Cr7C3 (trigonal, 50 gf load) | lab-measured | microindentation hardness 2100 kgf/mm²
NiSi2 | lab-measured | microindentation hardness 1019 kgf/mm²
CoAl (cubic) | lab-measured | microindentation hardness 440 kgf/mm²
TlCl0.6Br0.4 (mixed crystal at melting minimum; percent composition taken as mol%) | lab-measured | microindentation hardness 35 kgf/mm²